Values from experiment

Experiment gives Li (Im-3m, bcc, 298 K) an elastic constant C11 of 13.42 GPa.

Experiments find that Si (300 K) has an elastic constant C11 of 165.6 GPa.

Experiments find that KCl has an elastic constant C11 of 40 GPa.

Experiments find that Y3Al5O12 (cubic) has an elastic constant C11 of 333 GPa.

Experiments find that CsCl (cubic, 298 K) has an elastic constant C11 of 36.6 GPa.

Experiments find that ZnSe (cubic) has an elastic constant C11 of 82.6 GPa.

Experiments find that Pb0.8513Tl0.1487 (296 K) has an elastic constant C11 of 47.16 GPa.

Experiments find that InSb (cubic) has an elastic constant C11 of 64.7 GPa.